Researchers measured Fe3Pd97 (disordered alloy, composition approximate) and found that its Curie temperature is 90 K. Researchers measured DyZn and found that its Curie temperature is 137 K. Researchers measured Y2.4Ca0.6Fe4.4V0.3In0.3O12 and found that its Curie temperature is 460 K. Researchers measured EuErCuTe3 (Cmcm, KZrCuS3 type) and found that its Curie temperature is 4.2 K. When Er (P63/mmc, cph, to conical ferromagnetic state) is measured, the Curie temperature is 20 K. Researchers measured MnFe2O4 (Fd-3m, polycrystal, spinel, quenched from 1150 C) and found that its Curie temperature is 610 K. Researchers measured Fe17Pr2 and found that its Curie temperature is 292 K. Researchers measured Ca2FeReO6 (monoclinic double perovskite) and found that its Curie temperature is 525 K. Researchers measured EuO (Fm-3m, NaCl type) and found that its Curie temperature is 69.35 K. When La0.45Nd0.05Ca0.5MnO3 (polycrystal) is measured, the Curie temperature is 229 K. When Er3Co11B4 is measured, the Curie temperature is 350 K. When CuCrRhSe4 is measured, the Curie temperature is 255 K.